Values from experiment

formula & method & density [g/cm³] \\
\hline
Pu (γ, orthorhombic, phase stable at 207-315 C) & experiment & 17.14 \\
FeAl2O4 (cubic) & experiment & 4.35 \\